Measurements on LiF (at 1400 nm, 293 K) yield a refractive index of 1.384.
By experiment, one obtains for KGd(WO4)2 (at 1070 nm, monoclinic, least principal value) a refractive index of 1.978.
Measurements on H2Ca5(AsO4)4(H2O)9 (at 589 nm, greatest principal value) yield a refractive index of 1.585.
Measurements on MnCO3 (R-3c, at 589 nm, rhodochrosite, greatest principal value) yield a refractive index of 1.82.
By experiment, one obtains for SiO2 (at 589 nm, quartz, natural mineral, in the basal plane) a refractive index of 1.544.
Measurements on As27.5Se72.5 (amorphous, at 5000 nm) yield a refractive index of 2.65.
Measurements on Ba2GeO4 (at 589 nm, orthorhombic, greatest principal value) yield a refractive index of 1.87.
Measurements on Pb2O(CrO4) (C2/m, at 589 nm, phoenicochroite, least principal value) yield a refractive index of 2.38.
By experiment, one obtains for GaN (P63mc, at 400 nm, wurtzite) a refractive index of 2.6.
Measurements on SrTiO3 (at 560 nm) yield a refractive index of 2.42.
By experiment, one obtains for Se (at 10600 nm, γ, hexagonal, along c, 296 K) a refractive index of 3.41.
Measurements on Pd (film, at 302.1 nm, evaporated) yield a refractive index of 1.5.
Measurements on K2Mg2(SO4)3 (P213, at 535 nm, langbeinite, natural, Hall, Tyrol) yield a refractive index of 1.537.
By experiment, one obtains for NaAlSi3O8 (P-1, at 589 nm, albite, natural, Ab 97.0 mol%, least principal value) a refractive index of 1.53.
By experiment, one obtains for CaSO4 (at 589 nm, anhydrite, middle principal value) a refractive index of 1.574.
By experiment, one obtains for Ba5(PO4)3Cl (P63/m, at 589 nm, alforsite, natural mineral, about 20% of Ba replaced by Ca and Sr, along c) a refractive index of 1.694.
By experiment, one obtains for CaAl2Si2O8 (at 589 nm, biaxial negative form, greatest principal value) a refractive index of 1.5903.
Measurements on ZnS (at 1000 nm, uniaxial crystal, along c) yield a refractive index of 2.303.
Measurements on Ca5Si2O8CO3 (at 589 nm, spurrite, middle principal value) yield a refractive index of 1.674.
Measurements on CuSO4 (at 589 nm, hydrocyanite, orthorhombic, single value listed) yield a refractive index of 1.733.
By experiment, one obtains for BaCa4Si15O35(H2O)11 (at 589 nm, macdonaldite, greatest principal value) a refractive index of 1.53.
By experiment, one obtains for LiF (at 4000 nm, 298 K) a refractive index of 1.349.
By experiment, one obtains for GaAs (at 1250 nm, cubic (-43m)) a refractive index of 3.42.
Measurements on CaMoO4 (at 589 nm, powellite, in the basal plane) yield a refractive index of 1.967.